- Au (fcc, 298 K): Young's modulus (experimental) 76 GPa
- Al (film, 100 nm thick, DC sputtered): Young's modulus (experimental) 68 GPa
- Al (298 K): Young's modulus (experimental) 69 GPa
- BN (ceramic, hexagonal, hot-pressed, perpendicular to pressing direction): Young's modulus (experimental) 35 GPa